{"formula": "Ba3UO6 (298.15 K)", "source": "measured", "formation enthalpy [kJ/mol]": -3210.4}
{"formula": "Ba2Fe(CN)6(H2O)6 (monoclinic)", "source": "measured", "formation enthalpy [kJ/mol]": -2351}
{"formula": "Nd2O3 (A, 298 K)", "source": "measured", "formation enthalpy [kJ/mol]": -1784}
{"formula": "AlF3 (α, 298 K)", "source": "measured", "formation enthalpy [kJ/mol]": -1511.1}
{"formula": "CuBr (298 K)", "source": "measured", "formation enthalpy [kJ/mol]": -104.6}
{"formula": "Ca2SiO4 (298 K)", "source": "measured", "formation enthalpy [kJ/mol]": -2315.2}
{"formula": "NaCN (cubic, 298 K)", "source": "measured", "formation enthalpy [kJ/mol]": -90.8}
{"formula": "RuS2", "source": "measured", "formation enthalpy [kJ/mol]": -197}
{"formula": "Ca2P2O7 (tetragonal)", "source": "measured", "formation enthalpy [kJ/mol]": -3333}
{"formula": "WN (P-6m2, δ, WC-type, 298 K)", "source": "measured", "formation enthalpy [kJ/mol]": -24.5}
{"formula": "CrN (298 K)", "source": "measured", "formation enthalpy [kJ/mol]": -123.01}
{"formula": "B2O3 (amorphous, glass, 298 K)", "source": "measured", "formation enthalpy [kJ/mol]": -1246}
{"formula": "FeCl2(H2O)4 (monoclinic)", "source": "measured", "formation enthalpy [kJ/mol]": -1552}
{"formula": "(Mg(OH)2)3MgSO4(H2O)8 (298 K)", "source": "measured", "formation enthalpy [kJ/mol]": -6454}
{"formula": "Tl2Se (298 K)", "source": "measured", "formation enthalpy [kJ/mol]": -87.2}
{"formula": "PbI2 (298.15 K)", "source": "measured", "formation enthalpy [kJ/mol]": -175.39}
{"formula": "Sm2O3 (298 K)", "source": "measured", "formation enthalpy [kJ/mol]": -1823}
{"formula": "NaAl3Si3O10(OH)2 (paragonite (ordered), 298 K)", "source": "measured", "formation enthalpy [kJ/mol]": -5949.3}
{"formula": "MgF2", "source": "measured", "formation enthalpy [kJ/mol]": -1100}
{"formula": "HgS (cinnabar, 298 K)", "source": "measured", "formation enthalpy [kJ/mol]": -58.2}
{"formula": "CaMg2 (298 K)", "source": "measured", "formation enthalpy [kJ/mol]": -38.911}
{"formula": "K2Ca(SO4)2(H2O) (monoclinic)", "source": "measured", "formation enthalpy [kJ/mol]": -3177}
{"formula": "MoS3 (298 K)", "source": "measured", "formation enthalpy [kJ/mol]": -257.3}
{"formula": "MnS (green, 298 K)", "source": "measured", "formation enthalpy [kJ/mol]": -214.2}
{"formula": "K2Cr2O7", "source": "measured", "formation enthalpy [kJ/mol]": -2015}
{"formula": "V3O5 (298 K)", "source": "measured", "formation enthalpy [kJ/mol]": -1942.7}
{"formula": "SiO2 (P41212, α-cristobalite, 298 K)", "source": "measured", "formation enthalpy [kJ/mol]": -909.5}
{"formula": "SiC (β, 298.15 K)", "source": "measured", "formation enthalpy [kJ/mol]": -65.27}
{"formula": "CsF", "source": "measured", "formation enthalpy [kJ/mol]": -545}
{"formula": "Li2SO4(H2O) (monoclinic)", "source": "measured", "formation enthalpy [kJ/mol]": -1734}
{"formula": "Hg2Br2", "source": "measured", "formation enthalpy [kJ/mol]": -205}
{"formula": "ZnTe", "source": "measured", "formation enthalpy [kJ/mol]": -109}